compound	reflectance (lab-measured) [%]
Ni11As8 (at 400 nm, maucherite, in air, unpolarised, mean over grains)	44.5
Al (at 10000 nm, 25 deg incidence, bright metal surface, 298 K)	98.2
Ag2Hg3 (Im-3m, at 400 nm, moschellandsbergite (γ-phase silver amalgam), cubic)	60.7
CdTe (at 1771 nm)	21
Cu3AsS4 (enargite, green light, middle principal value)	26.16
Sb2S2O (at 640 nm, kermesite, R1, minimum of bireflectance pair)	23.5
Hg2Cl2 (at 52000 nm, residual-ray band)	6.8
FeAs2 (at 370 nm, löllingite, in air, unpolarised, mean over grains, natural mineral)	51.8
AgFe2S3 (Pmmn, at 700 nm, argentopyrite, R1, lower reflectance of anisotropic section)	32
Pb (at 589 nm)	62
CuInS2 (at 640 nm, roquesite, R1, polished section)	22.3
Co0.7Cr0.3 (film, at 633 nm, sputtered)	58
Os (at 1000 nm, native osmium, natural mineral, mean over measurements, unpolarised, in air)	63.2
Au (film, at 600 nm, evaporated)	91.9
Hf (at 563.5 nm, along c)	52.6
HgCl2 (at 117000 nm, residual-ray band)	22.6